According to lab measurements, Ce2Ni5B4 (298 K) has a unit cell of a = 9.759 Å, b = 5.117 Å, c = 6.72 Å.
According to lab measurements, Na1.88FeFe(CN)6 (rhombohedral, contains 1 wt% water) has a unit cell of a = 6.54 Å, c = 18.88 Å.
In the laboratory, Sm3S4 (I-43d, Th3P4 type) shows a unit cell of a = 8.52 Å.
According to lab measurements, Zr(SO4)2 (Pbnm setting) has a unit cell of a = 10.89 Å, b = 8.61 Å, c = 5.445 Å.
In the laboratory, Fe (α, bcc, 298 K) shows a unit cell of a = 2.866 Å.
In the laboratory, ZnPo (F-43m, sphalerite, 298 K) shows a unit cell of a = 6.309 Å.
In the laboratory, Ca4MgB12As2O28(H2O)18 (teruggite) shows a unit cell of c = 6.255 Å.
In the laboratory, FeGe2 (I4/mcm, tetragonal) shows a unit cell of a = 5.9 Å, c = 4.94 Å.